Laboratory data

Fe0.942Si0.058 (polycrystal, pressed and sintered, slightly porous) by measurement -> linear thermal expansion coefficient 12 10⁻⁶/K
Zn (273 to 373 K) by measurement -> linear thermal expansion coefficient 30 10⁻⁶/K
TiO2 by measurement -> linear thermal expansion coefficient 9.1 10⁻⁶/K
Mg2Si2O6 (protoenstatite, mean, above 1087 C, along c) by measurement -> linear thermal expansion coefficient 23.9 10⁻⁶/K
LaNbO4 (C2/c, monoclinic fergusonite-type, average below the monoclinic-tetragonal transition) by measurement -> linear thermal expansion coefficient 15 10⁻⁶/K
Fe (commercial purity, typical value, 298 K) by measurement -> linear thermal expansion coefficient 11.7 10⁻⁶/K
Pt by measurement -> linear thermal expansion coefficient 8 10⁻⁶/K
NaF (1200 K) by measurement -> linear thermal expansion coefficient 62.3 10⁻⁶/K
Cd (film, electrodeposited, 293 to 373 K) by measurement -> linear thermal expansion coefficient 16.6 10⁻⁶/K
WC (ceramic, typical value) by measurement -> linear thermal expansion coefficient 5.8 10⁻⁶/K
LaCrO3 (average over unstated temperature range) by measurement -> linear thermal expansion coefficient 9.5 10⁻⁶/K
BaAl2Si2O8 (celsian, mean linear, 293 to 373 K) by measurement -> linear thermal expansion coefficient 2.7 10⁻⁶/K
MgO (273 K) by measurement -> linear thermal expansion coefficient 10.8 10⁻⁶/K
Tc (P63/mmc, hcp, along c) by measurement -> linear thermal expansion coefficient 7.06 10⁻⁶/K
SiO2 (high cristobalite, 873 to 973 K) by measurement -> linear thermal expansion coefficient 2 10⁻⁶/K
Si (Fd-3m, diamond, 100 K) by measurement -> linear thermal expansion coefficient -0.31 10⁻⁶/K
CaGdAlO4 (Yb-doped, along a) by measurement -> linear thermal expansion coefficient 7.91 10⁻⁶/K
MoSi2 (tetragonal, 300 to 1773 K) by measurement -> linear thermal expansion coefficient 9.2 10⁻⁶/K
Ge (300 K) by measurement -> linear thermal expansion coefficient 5.7 10⁻⁶/K
Al2SiO5 (andalusite, 293 to 1273 K) by measurement -> linear thermal expansion coefficient 6.2 10⁻⁶/K
Pb (100 K) by measurement -> linear thermal expansion coefficient 25.5 10⁻⁶/K
LaGe2 (below polymorphic transformation, 393 to 573 K) by measurement -> linear thermal expansion coefficient 8 10⁻⁶/K
BN (ceramic, hot-pressed, density 2.12 g/cm3, may contain B2O3 flux, along perpendicular to pressing direction, 298 to 1273 K) by measurement -> linear thermal expansion coefficient 0.77 10⁻⁶/K
Ta (298 to 2773 K) by measurement -> linear thermal expansion coefficient 8.7 10⁻⁶/K
Ti73.1Nb23Zr2Ta0.7O1.2 (polycrystal, β, approximate; cold rolled then annealed at 1023 K; same along rolling and transverse directions) by measurement -> linear thermal expansion coefficient 7 10⁻⁶/K
Si3N4 (ceramic, hot pressed, 273 to 1273 K) by measurement -> linear thermal expansion coefficient 2.6 10⁻⁶/K
Zr (293 to 973 K) by measurement -> linear thermal expansion coefficient 7.1 10⁻⁶/K
FeSi (293 to 1343 K) by measurement -> linear thermal expansion coefficient 12.7 10⁻⁶/K
NdAlO3 (trigonal) by measurement -> linear thermal expansion coefficient 10 10⁻⁶/K
Mg (P63/mmc, hcp (A3), along c, 350 K) by measurement -> linear thermal expansion coefficient 28 10⁻⁶/K
Mg2SiO4 (ceramic, forsterite, mean from 300 K upward, upper limit illegible) by measurement -> linear thermal expansion coefficient 11.2 10⁻⁶/K
Al2TiO5 (mean, 293 to 973 K) by measurement -> linear thermal expansion coefficient 1.5 10⁻⁶/K